Experimental results

Task: give the experimental result for MgSO4(H2O) (kieserite).
Answer: unit cell a = 6.891 Å, b = 7.624 Å, c = 7.645 Å

Q: What unit cell has been measured for YNi4B (P6/mmm, 298 K)?
A: a = 4.977 Å.

Q: What unit cell has been measured for Mg2Al4Si5O18 (cordierite)?
A: a = 17.079 Å, b = 9.73 Å, c = 9.356 Å.

Q: What unit cell has been measured for EuErCuS3 (Eu2CuS3 type)?
A: a = 10.101 Å, b = 3.913 Å, c = 12.848 Å.

Task: give the experimental result for La0.5Dy1.5PbSi2S8 (trigonal).
Answer: unit cell a = 8.894 Å, c = 26.239 Å

Task: give the experimental result for K2BaSnS4 (trigonal, 153 K).
Answer: unit cell a = 25.419 Å, c = 7.497 Å

Q: What unit cell has been measured for MnO(OH) (manganite)?
A: a = 8.84 Å, b = 5.23 Å, c = 5.74 Å.

Q: What unit cell has been measured for SiO2 (tridymite, hexagonal)?
A: a = 5.046 Å, c = 8.256 Å.

Q: What unit cell has been measured for Hf?
A: a = 3.195 Å.

Q: What unit cell has been measured for LiNi0.79Co0.1Mn0.1Al0.01O2 (R-3m, powder, α-NaFeO2 type)?
A: a = 2.872 Å, c = 14.2 Å.

Task: give the experimental result for Sr8Ga16Ge30 (Pm-3n, type-I clathrate, 298 K).
Answer: unit cell a = 10.727 Å

Q: What unit cell has been measured for DyCo3B2 (P6/mmm, 298 K)?
A: c = 3.021 Å.

Task: give the experimental result for AgGaS2 (I-42d, chalcopyrite).
Answer: unit cell a = 5.757 Å, c = 10.304 Å

Q: What unit cell has been measured for CuTe (vulcanite)?
A: b = 4.086 Å.

Task: give the experimental result for CuAlSiTe4 (tetragonal).
Answer: unit cell a = 6.014 Å, c = 5.937 Å

Task: give the experimental result for TbNiIn (powder, 300 K).
Answer: unit cell a = 7.39 Å, c = 3.77 Å